Measured properties

formula, source, refractive index
"(NH4)2PtCl6 (at 589 nm, cubic)", lab-measured, 1.8
"CaCO3 (R-3c, at 589.3 nm, calcite, in the basal plane, 298 K)", lab-measured, 1.6585
"Mg3SiO4F2 (at 589 nm, norbergite, least principal value)", lab-measured, 1.548
"Na3VO4(H2O)12 (at 671 nm, along c)", lab-measured, 1.5173
"TiO2 (film, at 550 nm, crystalline film, substrate 260 C)", lab-measured, 2.55
"ZnS (at 10000 nm, infrared)", lab-measured, 2.2
"Ca2Mg5Si8O22(OH)2 (at 589 nm, tremolite, middle principal value)", lab-measured, 1.612
"SiO2 (amorphous, at 589 nm, silica glass)", lab-measured, 1.459
"Na3PO4(H2O)12 (at 589 nm, greatest principal value)", lab-measured, 1.4524
"LiAlSiO4 (at 589 nm, low eucryptite, trigonal, along c)", lab-measured, 1.587
"BeAl2O4 (at 750 nm, Cr-doped (alexandrite), along b)", lab-measured, 1.7421
"Al2O3 (at 70872 nm, sapphire, along c)", lab-measured, 3.5612
"BiFeO3 (film, at 1550 nm, polycrystalline film, graded-index model, 298 K)", lab-measured, 2.91
"CdS (at 10000 nm, along c)", lab-measured, 2.3
"MgAl2O4 (Fd-3m, at 589 nm, spinel, usual value for natural crystals)", lab-measured, 1.72
"FeSO4(H2O)7 (at 589 nm, melanterite, pure artificial, middle principal value)", lab-measured, 1.4782
"BeAl2O4 (at 589 nm, chrysoberyl, mean of highest and lowest indices)", lab-measured, 1.75
"MnBePO4(OH) (at 589 nm, vayrynenite, middle principal value)", lab-measured, 1.662
SiO (at 589 nm), lab-measured, 2.04
SrTiO3 (at 2200 nm), lab-measured, 2.23
"YbOF (at 589 nm, tetragonal, middle principal value)", lab-measured, 1.747
AlN (extrapolated to infinite wavelength), lab-measured, 2.043
"In0.44Sn0.03O0.53 (amorphous, film, at 422 nm, indium tin oxide, 200 nm thick, grown at room temperature in 10 mtorr oxygen)", lab-measured, 2.1
"Mn2SiO4 (at 589 nm, tephroite, greatest principal value)", lab-measured, 1.8143
"InAs (at 1060 nm, 298 K)", lab-measured, 3.6
"LiB3O5 (at 1100 nm, middle principal value)", lab-measured, 1.59
"KCa4FSi8O20(H2O)8 (P4/mnc, at 589 nm, apophyllite, along c)", lab-measured, 1.537
"Mn4(AsO4)(OH)6 (at 589 nm, jarosewichite, middle principal value)", lab-measured, 1.795
CaF2 (Fm-3m), lab-measured, 1.4335
SiC (average), lab-measured, 2.68
"SiO2 (amorphous, film, CVD from SiCl2H2 + N2O at 900 C)", lab-measured, 1.46
"SiO2 (at 589 nm, α-tridymite, middle principal value)", lab-measured, 1.472